## Au (film, evaporated, annealed at 400 C, resistivity, 78 to 293 K)
Experimental results
Debye temperature: 184 K

## Hg2Pt (tetragonal, from recoil-free fraction, in two-phase HgPt/Hg2Pt sample)
Experimental results
Debye temperature: 167 K

## KCl (limit as T approaches 0 K)
Experimental results
Debye temperature: 235 K

## CaF2 (high-temperature value from specific heat, calorimetric)
Experimental results
Debye temperature: 479 K

## ZrRu2Zn20 (Fd-3m, calorimetric)
Experimental results
Debye temperature: 308 K

## Sn
Experimental results
Debye temperature: 200 K

## TaC0.47 (C6, calorimetric)
Experimental results
Debye temperature: 378 K

## Sb2Te3
Experimental results
Debye temperature: 157 K

## K (from T^3 range at low temperature, calorimetric)
Experimental results
Debye temperature: 91 K

## Cu (extrapolated to 0 K, calorimetric, 0 K)
Experimental results
Debye temperature: 343.8 K

## Se (amorphous, elastic)
Experimental results
Debye temperature: 113 K

## Pd (fitted from about one third of Debye temperature up to it, resistivity)
Experimental results
Debye temperature: 270 K

## NaCl (elastic, 750 K)
Experimental results
Debye temperature: 264 K

## Rb (Im-3m, bcc, calorimetric)
Experimental results
Debye temperature: 61 K

## AgCl (chosen to fit specific heat at 100-300 K, calorimetric, 100 to 300 K)
Experimental results
Debye temperature: 183 K

## Au (from heat capacity near T = half theta, calorimetric)
Experimental results
Debye temperature: 180 K

## Pb (from integration over measured phonon spectrum)
Experimental results
Debye temperature: 93 K

## SiO2 (amorphous, elastic)
Experimental results
Debye temperature: 495 K

## Mg3Al2Si3O12 (pyrope, from room-temperature elastic moduli, elastic, 298 K)
Experimental results
Debye temperature: 788 K

## LiBr (Fm-3m, NaCl structure, from elastic constants, zero pressure, elastic)
Experimental results
Debye temperature: 246.8 K

## Sn (semiconducting (grey) tin)
Experimental results
Debye temperature: 212 K

## Nd3Ni13B2 (from data over 0.3-300 K)
Experimental results
Debye temperature: 285.9 K

## N2 (solid, for T near half the Debye temperature, calorimetric)
Experimental results
Debye temperature: 70 K

## MnO (Fm-3m, rock salt, from elastic constants, Hill average, elastic, 296 K)
Experimental results
Debye temperature: 534.5 K

## Sn (calorimetric)
Experimental results
Debye temperature: 198 K

## W (from elastic constants extrapolated to 0 K, elastic)
Experimental results
Debye temperature: 390 K

## Th (effective value at T near half the Debye temperature, calorimetric)
Experimental results
Debye temperature: 140 K

## YBa2Cu3O7
Experimental results
Debye temperature: 460 K

## Zr0.92Y0.16O2.08 (Fm-3m, fluorite, Hill average of single-crystal elastic constants, elastic, 298 K)
Experimental results
Debye temperature: 554.6 K

## Mo0.7Re0.3 (bcc)
Experimental results
Debye temperature: 395 K

## NaCl (calorimetric, 20 K)
Experimental results
Debye temperature: 300 K

## ZnTe (ZnS type)
Experimental results
Debye temperature: 250 K